- LuTiO3 (for Ti): effective paramagnetic moment (measured) 1.6 μB
- K3Fe(CN)6 (low-spin, for Fe, 300 K): effective paramagnetic moment (measured) 2.2 μB